Measured properties

Researchers measured VO and found that its melting point is 1790 °C.
Researchers measured Na3Al(SO4)3 and found that its melting point is 646 °C.
When Si is measured, the melting point is 1416 °C.
Researchers measured UO2 and found that its melting point is 2847 °C.
When ZrN is measured, the melting point is 2990 °C.
When Sn is measured, the melting point is 235 °C.
When TlGeSe3 (incongruent) is measured, the melting point is 440 °C.
When Mn2P is measured, the melting point is 1315 °C.
When Ag2V4O11 is measured, the melting point is 532 °C.
When LiOH (SnO type) is measured, the melting point is 462 °C.
Researchers measured Na3PO4 (γ, cubic) and found that its melting point is 1583 °C.
When La is measured, the melting point is 900 °C.
Researchers measured USb (face-centred cubic) and found that its melting point is 1850 °C.
When Na2GeO3 is measured, the melting point is 1070 °C.
Researchers measured OsF6 and found that its melting point is 34.5 °C.
Researchers measured TiC0.8 (cubic, congruent, maximum of the system) and found that its melting point is 3067 °C.